Experimental results

Ra (6p3/2, for Ra) by measurement -> core-level binding energy 19 eV
LiBr (3p1/2, for Br) by measurement -> core-level binding energy 189.2 eV
Co30Cr20Ni20Mo20Ti10 (film, 2p1/2, C 1s set to 284.6 eV, for Ti) by measurement -> core-level binding energy 461.67 eV
Fe2O3 (Fe 2p3/2, for Fe) by measurement -> core-level binding energy 710.6 eV
CuO (2p3/2, for Cu) by measurement -> core-level binding energy 933.8 eV
Co (3p, for Co) by measurement -> core-level binding energy 59.4 eV
SiN0.49 (amorphous, film, Si 2p peak maximum, hydrogenated film, referenced to Ar 2p3/2 set at 242 eV, for Si) by measurement -> core-level binding energy 100.2 eV
TiO2 (film, Ti 2p1/2, oxide formed on nc-TiC/a-C(Al) coating annealed in air, for Ti) by measurement -> core-level binding energy 464.3 eV
Ru (3d5/2, for Ru) by measurement -> core-level binding energy 280 eV
SiC (Si 2p, higher of two fitted components, substrate under epitaxial graphene, for Si) by measurement -> core-level binding energy 101.7 eV
LiCl (Cl 2p, for Cl) by measurement -> core-level binding energy 200 eV
V (2s, relative to Fermi level, for V) by measurement -> core-level binding energy 626.7 eV
Co (3p (M2,3), for Co) by measurement -> core-level binding energy 59 eV
TiO (2p3/2, for Ti) by measurement -> core-level binding energy 455 eV
ZnS (S 2p, C 1s reference 285 eV, for S) by measurement -> core-level binding energy 162.9 eV
UO2 (Fm-3m, fluorite, 4f7/2, charging and energy reference uncertain, for U) by measurement -> core-level binding energy 380.7 eV
Na2S2O3 (2p3/2, one of two inequivalent S sites, for S) by measurement -> core-level binding energy 162.3 eV
Tb (4d, unsplit, for Tb) by measurement -> core-level binding energy 148 eV
Al2Si2O5(OH)4 (kaolinite, 1s, for O) by measurement -> core-level binding energy 531.9 eV
In (3p3/2, relative to Fermi level, for In) by measurement -> core-level binding energy 665.1 eV
MoS2 (monolayer, Sm 3d5/2, Sm dopant at about 1.1 at%, for Sm) by measurement -> core-level binding energy 1083.6 eV
W (W 4f7/2, for W) by measurement -> core-level binding energy 30.7 eV
Cu3BiS3 (wittichenite, 2p3/2, after surface cleaning, for Cu) by measurement -> core-level binding energy 932.23 eV
Ru (3p1/2, for Ru) by measurement -> core-level binding energy 483 eV
Sr (3d5/2, for Sr) by measurement -> core-level binding energy 134.4 eV
Fe3O4 (2p3/2, for Fe) by measurement -> core-level binding energy 710.8 eV
Co3O4 (2p3/2, Co3+ component, C 1s at 284.3 eV, for Co) by measurement -> core-level binding energy 779.32 eV
Fe (3p, for Fe) by measurement -> core-level binding energy 52.6 eV
CeO2 (O 1s, for O) by measurement -> core-level binding energy 529.1 eV
Er (4d5/2, for Er) by measurement -> core-level binding energy 169 eV
SiO2 (Si 2p, used as the charge reference, for Si) by measurement -> core-level binding energy 103.4 eV
La1.85Sr0.15CuO4 (1s (K), for O) by measurement -> core-level binding energy 528.5 eV